Reported measurements

compound, source, bulk modulus [GPa]
"Mg2SiO4 (polycrystal, β, adiabatic, 298 K)", measured, 170
"TiO2 (polycrystal, tetragonal, polycrystal average from single-crystal data, 293 K)", measured, 206
"MgAl2O4 (spinel, 298 K)", measured, 192
"Fe2O3 (R-3c, hematite (α), 298 K)", measured, 219
"NaCl (Fm-3m, rock-salt)", measured, 29
"MgF2 (P42/mnm, rutile, isothermal, converted from adiabatic)", measured, 100
Bi2Sr2CaCu2O8 (85 K superconductor), measured, 61
"Fe2O3 (R-3c, corundum type, Birch-Murnaghan fit, K' fixed at 4)", measured, 225
"Kr (solid, 0 K)", measured, 3.5
"ZrSiO4 (I41/amd, zircon)", measured, 227
Cd (hcp), measured, 50
"(Mg0.75Fe0.25)2SiO4 (Fd-3m, ringwoodite, isothermal, converted from adiabatic)", measured, 192
LiCl (298 K), measured, 29
"InN (P63mc, wurtzite)", measured, 139
"TiO2 (adiabatic, with K' = 4.9)", measured, 203
"Kr (solid, isothermal, average of two analyses of measured data, 110 K)", measured, 1.6